Experimental results

[measured] Sb (rhombohedral, mean characteristic temperature): Debye temperature = 201 K
[measured] Si (mostly from very low temperature heat capacity, calorimetric): Debye temperature = 645 K